In the laboratory, Al2O3 (R-3c, at 589 nm, corundum, greatest principal value) shows a refractive index of 1.77.
In the laboratory, CsBr (film, visible) shows a refractive index of 1.709.
According to lab measurements, C (at 1e+06 nm, diamond, at 300 GHz, partly sample-dependent) has a refractive index of 2.4.
In the laboratory, ZnS (mid-IR window material, rounded value) shows a refractive index of 2.3.